formula, source, density [g/cm³]
CaB6 (cubic), lab-measured, 2.43